[measured] Pr (residual resistivity subtracted, 150 K): resistivity = 46 μΩ cm
[measured] Ru (273 K): resistivity = 6.8 μΩ cm
[measured] TiC (cubic face-centered): resistivity = 52.5 μΩ cm
[measured] Cu0.140Au0.860 (350 K): resistivity = 7.87 μΩ cm
[measured] ZrB2 (Czochralski-grown): resistivity = 13 μΩ cm
[measured] Ta0.9488W0.0512 (polycrystal, annealed powder-metallurgy wire, 298 K): resistivity = 15.6 μΩ cm
[measured] Ir (temperature-dependent part, residual 0.10 uohm cm subtracted, 1500 K): resistivity = 34.02 μΩ cm
[measured] W (293 K): resistivity = 6.2 μΩ cm
[measured] Sc (P63/mmc, α, hcp, along a, 298 K): resistivity = 64.2 μΩ cm
[measured] Ni (1200 K): resistivity = 50 μΩ cm
[measured] Mo2C (hexagonal): resistivity = 100 μΩ cm
[measured] Ti (293 K): resistivity = 50 μΩ cm
[measured] Pt0.826Rh0.174 (polycrystal, nominal 10 wt% Rh, 298 K): resistivity = 18.4 μΩ cm
[measured] Tl (hexagonal, mean over crystal directions, 273 K): resistivity = 15 μΩ cm
[measured] CoNb3S6 (layered crystal, 298 K): resistivity = 350 μΩ cm
[measured] Pr (Im-3m, β, bcc (tungsten type), 1093 K): resistivity = 132 μΩ cm
[measured] Cu3Sn (298 K): resistivity = 8.93 μΩ cm
[measured] La1.8Sr0.2CuO4 (film, ab-plane, normal state, in the basal plane, 300 K): resistivity = 400 μΩ cm
[measured] Ni (electrolytic, 293 K): resistivity = 6.84 μΩ cm
[measured] Mo (bulk): resistivity = 5.33 μΩ cm
[measured] WSi2 (I4/mmm, polycrystal, MoSi2 type, hot-pressed): resistivity = 33.4 μΩ cm
[measured] Lu (polycrystal, 273.2 K): resistivity = 54 μΩ cm
[measured] Sn (white tin (tetragonal), 99.9885% purity, 290 K): resistivity = 11.5 μΩ cm
[measured] Ag0.247Pd0.753 (300 K): resistivity = 37.19 μΩ cm